Laboratory data

Measurements on GaAs (with Ge, Ge's edge is higher) yield a size of the valence band offset of 0.53 eV.
Measurements on CuIn0.7Ga0.3Se2 (film, decapped polycrystalline film with Cu-poor 1-3-5 surface composition, with CdS, CuIn0.7Ga0.3Se2's edge is higher) yield a size of the valence band offset of 0.88 eV.
By experiment, one obtains for GaAs (approximate value, with ZnSe, GaAs's edge is higher) a size of the valence band offset of 1 eV.
By experiment, one obtains for GaAs ((001) face, ZnSe on GaAs(001), Zn-rich interface, with ZnSe) a size of the valence band offset of 1 eV.
By experiment, one obtains for SiO2 (amorphous, film, (100) face, conventionally prepared thermal oxide, with Si) a size of the valence band offset of 4.7 eV.
Measurements on GaAs ((110) face, (1x1) GaAs substrate, 14 A epitaxial Ge, with Ge) yield a size of the valence band offset of 0.57 eV.
By experiment, one obtains for ZnSe (film, (001) face, MBE ZnSe on GaAs, Se-rich initial interface composition, with GaAs) a size of the valence band offset of 0.58 eV.
Measurements on GaN (P63mc, wurtzite, nonpolar side facets of nanorod heterostructure, polarisation-free, with AlN) yield a size of the valence band offset of 0.6 eV.